Reported measurements

| compound | melting point [°C], lab-measured |
|---|---|
| LiH (Fm-3m, rock-salt, under 27 mmHg hydrogen) | 680 |